- NiZrF6(H2O)6 (trigonal, NiSnCl6(H2O)6 type): magnetic order (experimental) ferromagnetic
- Ag2NiO2 (collinear commensurate spin-density wave): magnetic order (experimental) antiferromagnetic
- MnSiF6(H2O)6 (R-3): magnetic order (experimental) antiferromagnetic
- CuCl2(H2O)2 (four-sublattice canted): magnetic order (experimental) antiferromagnetic
- Gd2Co17 (collinear, Gd and Co spins antiparallel): magnetic order (experimental) ferrimagnetic
- PrOs4As12 (Im-3, filled skutterudite): magnetic order (experimental) antiferromagnetic
- UPt3 (preliminary, small-moment order): magnetic order (experimental) antiferromagnetic
- LaFeAsO0.49H0.51 (powder): magnetic order (experimental) antiferromagnetic